ZrC0.710 by measurement -> formation enthalpy -33.1 kcal/mol
Ta2C (298 K) by measurement -> formation enthalpy -45 kcal/mol
HfB2.003 (298 K) by measurement -> formation enthalpy -78.6 kcal/mol
NaCN(H2O)2 (298 K) by measurement -> formation enthalpy -162.47 kcal/mol
Bi2O3 (298 K) by measurement -> formation enthalpy -138 kcal/mol
SiO2 (quartz, 298 K) by measurement -> formation enthalpy -209.9 kcal/mol
Ni3S2 (298 K) by measurement -> formation enthalpy -48.5 kcal/mol
P3N5 (from red P) by measurement -> formation enthalpy -70.4 kcal/mol
NbO2 (298 K) by measurement -> formation enthalpy -190 kcal/mol
BaSO4 (barite) by measurement -> formation enthalpy -351 kcal/mol
ErI3 (298 K) by measurement -> formation enthalpy -146.5 kcal/mol
ZrI4 (298.15 K) by measurement -> formation enthalpy -115.1 kcal/mol
NH2OH (solid, 298 K) by measurement -> formation enthalpy -25.5 kcal/mol
TiC (composition TiC0.996, corrected with newer TiO2 formation heat, 298 K) by measurement -> formation enthalpy -44.1 kcal/mol
TiO2 (crystalline, 298 K) by measurement -> formation enthalpy -218.4 kcal/mol
AgNO2 (298 K) by measurement -> formation enthalpy -10.77 kcal/mol
Mn4N (298 K) by measurement -> formation enthalpy -31.2 kcal/mol
CrCl2 (298 K) by measurement -> formation enthalpy -94.56 kcal/mol
SrHPO4 (298 K) by measurement -> formation enthalpy -431.3 kcal/mol
Cr4C (298 K) by measurement -> formation enthalpy -16 kcal/mol
Fe0.947O (wustite, 298 K) by measurement -> formation enthalpy -63.64 kcal/mol
SiC (α, 298 K) by measurement -> formation enthalpy -17.23 kcal/mol
Ce2O3 by measurement -> formation enthalpy -440 kcal/mol
Li2SiF6 (298 K) by measurement -> formation enthalpy -704.4 kcal/mol
CrBr3(H2O)6 (purple [Cr(H2O)6]Br3) by measurement -> formation enthalpy -550.4 kcal/mol
K2CrO4 (291 K) by measurement -> formation enthalpy -333.4 kcal/mol
NaAlH4 (crystalline, 298 K) by measurement -> formation enthalpy -27 kcal/mol
Li2O2 by measurement -> formation enthalpy -152.65 kcal/mol
Pb(CNS)2 (298 K) by measurement -> formation enthalpy 27.5 kcal/mol
ZnI2 (298 K) by measurement -> formation enthalpy -50.5 kcal/mol
La(NO3)3(H2O)3 (298 K) by measurement -> formation enthalpy -520 kcal/mol
As2O5 (291 K) by measurement -> formation enthalpy -217.9 kcal/mol